Laboratory data

KAlSi3O8 (C2/m, at 589 nm, orthoclase, greatest principal value) by measurement -> refractive index 1.5
SiO2 (quartz, gemstone, birefringent) by measurement -> refractive index 1.6
PbO (average) by measurement -> refractive index 2.6
GaSe (at 1152.3 nm, along c) by measurement -> refractive index 2.5
NaFe3Al6Si6B3O30F (R3m, at 589 nm, buergerite, along c) by measurement -> refractive index 1.7
KZnF3 (at 589 nm) by measurement -> refractive index 1.5
H2O (at 5500 nm, ice, 180 K) by measurement -> refractive index 1.2
PbF2 (Fm-3m, at 404.656 nm, β, 291.65 K) by measurement -> refractive index 1.8
Ca2PO4Cl (at 589 nm, least principal value) by measurement -> refractive index 1.6
Ca2Mg5Si8O22(OH)2 (at 589 nm, tremolite, middle principal value) by measurement -> refractive index 1.6
CsTb(SO4)2(H2O)4 (P21/c, at 435 nm, least principal value) by measurement -> refractive index 1.5
LiTaO3 (at 2000 nm, along c) by measurement -> refractive index 2.1
Al2O3 (pigment or filler) by measurement -> refractive index 1.8
(NH4)2PdCl4 (at 589 nm, in the basal plane) by measurement -> refractive index 1.7
KI (Fm-3m, at 656 nm, rock-salt) by measurement -> refractive index 1.7
AlCl3(H2O)6 (at 589 nm, trigonal) by measurement -> refractive index 1.6
Fe3(PO4)2 (P21/c, at 589 nm, sarcopside, natural mineral, greatest principal value) by measurement -> refractive index 1.7
Fe2(SO4)2(OH)2(H2O)3 (at 589 nm, metahohmannite, greatest principal value) by measurement -> refractive index 1.7
RbH2AsO4 (at 546 nm, paraelectric, point group -42m, in the basal plane) by measurement -> refractive index 1.6
MnSiF6(H2O)6 (at 589 nm, middle principal value) by measurement -> refractive index 1.4
ZnS (film, at 550 nm) by measurement -> refractive index 2.4
Ag (film, at 200 nm, vacuum-deposited thin film) by measurement -> refractive index 1.1
Al6Si2O13 (Pbam, at 589 nm, mullite, middle principal value) by measurement -> refractive index 1.6
CoAl2O4 (blue light, cobalt blue pigment) by measurement -> refractive index 1.7
HgGa2S4 (at 600.9 nm, along c, 298 K) by measurement -> refractive index 2.6
LiNbO3 (at 1060 nm, congruently melting composition, slightly Li-deficient, along c, 297.65 K) by measurement -> refractive index 2.2
Mg6Fe2CO3(OH)16(H2O)4 (P63/mmc, at 589 nm, sjogrenite) by measurement -> refractive index 1.6
Si (at 620 nm, crystalline) by measurement -> refractive index 3.9
Pb4SiO6 (at 589 nm, α, greatest principal value) by measurement -> refractive index 2.4
CaCuSi4O10 (P4/ncc, at 589 nm, cuprorivaite, along c) by measurement -> refractive index 1.6
CuCl2(H2O)2 (at 589 nm, eriochalcite, orthorhombic) by measurement -> refractive index 1.7
LiAlSi2O6(H2O) (at 589 nm, bikitaite, natural mineral, least principal value) by measurement -> refractive index 1.5